Reported measurements

compound, source, formation enthalpy [kJ/mol]
"Mg2Si2O6 (P21/c, clinoenstatite, 298 K)", experimental, -3080
Al2Au (α), experimental, -126
V2O5 (298 K), experimental, -1550
"TiO2 (I41/amd, anatase, 298 K)", experimental, -939
"VI2 (hexagonal, 298 K)", experimental, -264
"Co(NH3)5(N3)3 (azidopentaammine complex azide, 298 K)", experimental, 211
GeSe2 (298 K), experimental, -90
NaAlO2 (298 K), experimental, -1140
Ca4Al2(CO3)0.5(OH)13(H2O)5.5 (298 K), experimental, -8270
"Rb2CO3 (monoclinic, 298 K)", experimental, -1130
Al(NO3)3(H2O)6 (298.15 K), experimental, -2850
"Ca4Al2(CO3)0.5(OH)13(H2O)2.5 (AFm, 298 K)", experimental, -7350